{"formula": "KBr (298 K)", "source": "measured", "elastic constant C11 [GPa]": 33.3}
{"formula": "KH2PO4 (tetragonal, 293 K)", "source": "measured", "elastic constant C11 [GPa]": 71.4}
{"formula": "LiTaO3", "source": "measured", "elastic constant C11 [GPa]": 229.8}
{"formula": "Mo (Im-3m, bcc, 1173 K)", "source": "measured", "elastic constant C11 [GPa]": 410}
{"formula": "SnF2 (monoclinic, Cartesian axes 1 along a, 2 along b, 293 K)", "source": "measured", "elastic constant C11 [GPa]": 47.89}
{"formula": "Ni2MnGa (Fm-3m, L2_1 austenite, near-stoichiometric, 300 K)", "source": "measured", "elastic constant C11 [GPa]": 152}
{"formula": "Tl (P63/mmc, α-Tl, hcp)", "source": "measured", "elastic constant C11 [GPa]": 41.9}
{"formula": "Al2O3 (R-3c, corundum, 298 K)", "source": "measured", "elastic constant C11 [GPa]": 490.2}
{"formula": "Ti0.706V0.294 (Im-3m, β (bcc))", "source": "measured", "elastic constant C11 [GPa]": 140.02}
{"formula": "NaAlSi3O8 (low albite, triclinic; x2 parallel to b, x1 perpendicular to b and c)", "source": "measured", "elastic constant C11 [GPa]": 69.1}
{"formula": "Cd (80 K)", "source": "measured", "elastic constant C11 [GPa]": 128.9}
{"formula": "Zn (P63/mmc, hcp, 295 K)", "source": "measured", "elastic constant C11 [GPa]": 163.68}
{"formula": "InSb (F-43m, β-ZnS type, 298 K)", "source": "measured", "elastic constant C11 [GPa]": 67}
{"formula": "KCl (Fm-3m, NaCl structure)", "source": "measured", "elastic constant C11 [GPa]": 40.56}
{"formula": "CdS (hexagonal)", "source": "measured", "elastic constant C11 [GPa]": 81}
{"formula": "HgS (F-43m, β (metacinnabar, sphalerite))", "source": "measured", "elastic constant C11 [GPa]": 81.3}
{"formula": "GaAs (F-43m, β-ZnS type, 298 K)", "source": "measured", "elastic constant C11 [GPa]": 118.77}
{"formula": "Al (fcc, 298 K)", "source": "measured", "elastic constant C11 [GPa]": 108}
{"formula": "BaF2 (adiabatic, 298 K)", "source": "measured", "elastic constant C11 [GPa]": 92}
{"formula": "CdTe (F-43m, zincblende, 77 K)", "source": "measured", "elastic constant C11 [GPa]": 55.7}
{"formula": "Ni (adiabatic, 293 K)", "source": "measured", "elastic constant C11 [GPa]": 246.5}
{"formula": "Pb (80 K)", "source": "measured", "elastic constant C11 [GPa]": 54.3}
{"formula": "SiO2 (alpha quartz)", "source": "measured", "elastic constant C11 [GPa]": 86.74}
{"formula": "ZnS (cubic, 293 K)", "source": "measured", "elastic constant C11 [GPa]": 104.6}
{"formula": "RbCl (181 K)", "source": "measured", "elastic constant C11 [GPa]": 40.01}
{"formula": "NaMgF3 (perovskite (orthorhombic), 298 K)", "source": "measured", "elastic constant C11 [GPa]": 125.7}
{"formula": "Rb (Im-3m, bcc)", "source": "measured", "elastic constant C11 [GPa]": 2.96}
{"formula": "Li (155 K)", "source": "measured", "elastic constant C11 [GPa]": 13.98}
{"formula": "NaCl (halite, 298 K)", "source": "measured", "elastic constant C11 [GPa]": 49.11}
{"formula": "Al68.7Pd21.7Mn9.6 (icosahedral quasicrystal)", "source": "measured", "elastic constant C11 [GPa]": 216}
{"formula": "Pd (Fm-3m, fcc, 298 K)", "source": "measured", "elastic constant C11 [GPa]": 226}
{"formula": "RbBr (300 K)", "source": "measured", "elastic constant C11 [GPa]": 31.55}